Experimental results

According to lab measurements, FeCO3 (R-3c, powder, siderite, natural mineral in iron ore) has a unit cell of a = 4.69 Å, c = 15.42 Å.
In the laboratory, Sm1.85Th0.15CuO4 (I4/mmm, T', slightly oxygen deficient (O4-y)) shows a unit cell of a = 3.93 Å, c = 11.95 Å.
In the laboratory, RaF2 (Fm-3m, fluorite type) shows a unit cell of a = 6.37 Å.
In the laboratory, CeN (Fm-3m, NaCl type) shows a unit cell of a = 5.01 Å.
According to lab measurements, LaB6 (Pm-3m, film, CaB6 type, prepared from the elements on glass or NaCl, 298 K) has a unit cell of a = 4.15 Å.
According to lab measurements, (PbS)1.14(NbS2)2 (orthorhombic misfit layer, NbS2 sublattice) has a unit cell of a = 3.33 Å, b = 5.78 Å, c = 35.87 Å.
In the laboratory, VO2 (P4/ncc, VO2 (A_L)) shows a unit cell of a = 8.44 Å.
In the laboratory, SbSBr (Pnam setting) shows a unit cell of a = 8.24 Å, b = 9.76 Å, c = 3.97 Å.